{"formula": "Zr2SC", "source": "measured", "bulk modulus [GPa]": 186}
{"formula": "SiO2 (P42/mnm, stishovite, isothermal, 298 K)", "source": "measured", "bulk modulus [GPa]": 313}
{"formula": "Ho", "source": "measured", "bulk modulus [GPa]": 40}
{"formula": "Mg2Si2O6 (C2/c, clinoenstatite HP-C2/c, high-pressure phase)", "source": "measured", "bulk modulus [GPa]": 104}
{"formula": "PON (cristobalite-type, rough Birch-Murnaghan fit to all P-V data, including above the 12-20 GPa transition, 298 K)", "source": "measured", "bulk modulus [GPa]": 80}
{"formula": "Cu (Fm-3m)", "source": "measured", "bulk modulus [GPa]": 137.8}
{"formula": "LiBr (Fm-3m, rocksalt, isothermal, from compiled elastic constants, 298 K)", "source": "measured", "bulk modulus [GPa]": 23.56}
{"formula": "TiO2 (I41/amd, anatase)", "source": "measured", "bulk modulus [GPa]": 183}
{"formula": "KI (Fm-3m, rock salt, adiabatic, 300 K)", "source": "measured", "bulk modulus [GPa]": 11.62}
{"formula": "RbCl (Pm-3m, CsCl structure, high-pressure phase, equation-of-state fit extrapolated to zero pressure)", "source": "measured", "bulk modulus [GPa]": 18.2}
{"formula": "(ZrO2)0.835(Y2O3)0.165 (Fm-3m, fluorite, adiabatic, Hill average from single-crystal constants, 298 K)", "source": "measured", "bulk modulus [GPa]": 197}
{"formula": "SrSO4 (Pnma, celestine, adiabatic)", "source": "measured", "bulk modulus [GPa]": 81.9}
{"formula": "BN (hexagonal, isothermal)", "source": "measured", "bulk modulus [GPa]": 17.6}
{"formula": "ZnO (P63mc, wurtzite, adiabatic, Hill average, 298 K)", "source": "measured", "bulk modulus [GPa]": 142.56}
{"formula": "Co (isothermal)", "source": "measured", "bulk modulus [GPa]": 191.4}
{"formula": "LiI (Fm-3m, NaCl structure, adiabatic, 298 K)", "source": "measured", "bulk modulus [GPa]": 17.1}
{"formula": "Mg2SiO4 (polycrystal, wadsleyite, adiabatic, hydrous with 0.73 wt% H2O, 300 K)", "source": "measured", "bulk modulus [GPa]": 161.5}
{"formula": "KAlSi3O8 (hollandite-I (liebermannite), K' = 4, 298 K)", "source": "measured", "bulk modulus [GPa]": 201.4}
{"formula": "H2O (ice)", "source": "measured", "bulk modulus [GPa]": 9.35}
{"formula": "ZnTe (F-43m, zincblende)", "source": "measured", "bulk modulus [GPa]": 48}
{"formula": "BaSO4 (barite, isotropic polycrystal average)", "source": "measured", "bulk modulus [GPa]": 58.9}
{"formula": "(Mg0.84Fe0.16)2SiO4 (wadsleyite (β), pressure derivative assumed 4)", "source": "measured", "bulk modulus [GPa]": 164}
{"formula": "FeO (cubic, adiabatic, isotropic average from single-crystal constants, nonstoichiometric wüstite, zero-pressure value of linear fit)", "source": "measured", "bulk modulus [GPa]": 153}
{"formula": "KF (from single-crystal elastic constants, 260 K)", "source": "measured", "bulk modulus [GPa]": 32.9}
{"formula": "UAs2", "source": "measured", "bulk modulus [GPa]": 101}
{"formula": "CaSO4(H2O)2 (gypsum, adiabatic, Voigt-Reuss-Hill average, 298 K)", "source": "measured", "bulk modulus [GPa]": 42.5}
{"formula": "Rb (derived from single-crystal elastic constants, 80 K)", "source": "measured", "bulk modulus [GPa]": 2.6}
{"formula": "CsF (Fm-3m, rock-salt)", "source": "measured", "bulk modulus [GPa]": 23.5}
{"formula": "Ge (298 K)", "source": "measured", "bulk modulus [GPa]": 75.02}
{"formula": "Cu (300 K)", "source": "measured", "bulk modulus [GPa]": 122.2}
{"formula": "B (R-3m, R-12 (alpha-rhombohedral))", "source": "measured", "bulk modulus [GPa]": 213}
{"formula": "Mg2Si2O6 (enstatite, adiabatic)", "source": "measured", "bulk modulus [GPa]": 104}